Reported measurements

CoCl2 was studied experimentally, and its bulk modulus equals 22.9 GPa. As measured, ZrW2O8 (cubic) is found to have a bulk modulus of 72.5 GPa. As measured, Mg2SiO4 (Fd-3m, ringwoodite, adiabatic) is found to have a bulk modulus of 184 GPa. CaF2 (Fm-3m, fluorite, adiabatic, 293 K) was studied experimentally, and its bulk modulus equals 83.86 GPa. As measured, Ga2O3 (β) is found to have a bulk modulus of 202 GPa. CsBr (Pm-3m, CsCl structure, 298 K) was studied experimentally, and its bulk modulus equals 15.93 GPa. PbBi2S4 (orthorhombic) was studied experimentally, and its bulk modulus equals 43.9 GPa. As measured, BeO (ceramic, sample density 2.84 g/cm3, not fully dense) is found to have a bulk modulus of 185 GPa. As measured, PdCoO2 (delafossite, 3rd-order Birch-Murnaghan fit) is found to have a bulk modulus of 224 GPa. As measured, Li (cubic, from single-crystal elastic constants, 78 K) is found to have a bulk modulus of 13.3 GPa. CaF2 (fluorite, adiabatic, from single-crystal constants, 298 K) was studied experimentally, and its bulk modulus equals 86.3 GPa. As measured, UO2 (isothermal, 298 K) is found to have a bulk modulus of 210 GPa.